Values from experiment

formula & method & Curie temperature [K] \\
\hline
MnFeP0.35As0.65 (P-62m, hexagonal Fe2P type) & experiment & 332 \\
CeGa2 (P6/mmm, AlB2 type, antiferromagnetic to ferromagnetic) & experiment & 8.5 \\